Values from experiment

Experiments find that CsI (at 2000 nm) has a refractive index of 1.8.
Experiment gives Fe7Si8O22(OH)2 (C2/m, at 589 nm, grunerite, least principal value) a refractive index of 1.7.
Experiment gives Pb2(UO2)3(AsO4)2(OH)4(H2O)3 (at 589 nm, hugelite, greatest principal value) a refractive index of 1.9.
Experiments find that In2O3 (film, sputtered) has a refractive index of 2.
Experiment gives Cu2Ca2Si3O10(H2O)2 (P21/m, at 589 nm, kinoite, greatest principal value) a refractive index of 1.7.
Experiment gives BP (at 589 nm, cubic) a refractive index of 3.1.
Experiment gives MgCO3(H2O)5 (at 589 nm, lansfordite) a refractive index of 1.5.
Experiments find that Si (amorphous, film, at 632.8 nm, rf-sputtered) has a refractive index of 3.9.
Experiments find that MgO (at 500 nm, 298 K) has a refractive index of 1.7.
Experiment gives As2S3 (at 620 nm, monoclinic, greatest principal value) a refractive index of 3.2.
Experiment gives CsBr (mid-range infrared, rounded) a refractive index of 1.6.
Experiment gives BaAl2(CO3)2(OH)4(H2O) (Pnma, at 589 nm, dresserite, least principal value) a refractive index of 1.5.